Values from experiment

Li (298 K) | measured | density 0.5326 g/cm³